Measured properties

NaBr (Fm-3m, NaCl type, 298 K) by measurement -> elastic constant C11 40.37 GPa
Al (Fm-3m, fcc, 300 K) by measurement -> elastic constant C11 106.43 GPa
Sm3Ga5O12 (Ia-3d, garnet) by measurement -> elastic constant C11 280.76 GPa
O2 (γ, 54 K) by measurement -> elastic constant C11 2.6 GPa
Cu (adiabatic, 300 K) by measurement -> elastic constant C11 168.4 GPa
Be (hexagonal, 293 K) by measurement -> elastic constant C11 292.3 GPa
CsCl (286 K) by measurement -> elastic constant C11 36.83 GPa
Bi2Te3 (R-3m, 300 K) by measurement -> elastic constant C11 68.47 GPa
Th (cubic, 300 K) by measurement -> elastic constant C11 75.3 GPa
Fe (low reliability, 80 K) by measurement -> elastic constant C11 241.64 GPa
MgO by measurement -> elastic constant C11 296.7 GPa
Nb by measurement -> elastic constant C11 246 GPa
Mg (P63/mmc, hcp, 300 K) by measurement -> elastic constant C11 59.4 GPa
NaBrO3 by measurement -> elastic constant C11 55.6 GPa
AlN by measurement -> elastic constant C11 410 GPa
C (cubic) by measurement -> elastic constant C11 1079 GPa
CdSe (hexagonal, constant electric field) by measurement -> elastic constant C11 74.1 GPa
CaWO4 (scheelite, 298 K) by measurement -> elastic constant C11 141 GPa
TlBr (Pm-3m, CsCl type) by measurement -> elastic constant C11 37.3 GPa
Li2B4O7 (tetragonal) by measurement -> elastic constant C11 130.9 GPa
MgO (298 K) by measurement -> elastic constant C11 297.08 GPa
KNbO3 (orthorhombic) by measurement -> elastic constant C11 226 GPa
Ti (hexagonal, 1073 K) by measurement -> elastic constant C11 123.1 GPa
Be (P63/mmc, hcp α, 99.1% pure, 573 K) by measurement -> elastic constant C11 258.3 GPa
Ni3Al (cubic) by measurement -> elastic constant C11 224.3 GPa
TeO2 (P41212, paratellurite) by measurement -> elastic constant C11 55.7 GPa
Ni by measurement -> elastic constant C11 247 GPa
CdIn2S4 (300 K) by measurement -> elastic constant C11 121.5 GPa
Zr (P63/mmc, hcp) by measurement -> elastic constant C11 143 GPa
CaWO4 (293 K) by measurement -> elastic constant C11 143 GPa
InP (F-43m, zincblende) by measurement -> elastic constant C11 101 GPa
Y3Fe5O12 (298 K) by measurement -> elastic constant C11 268 GPa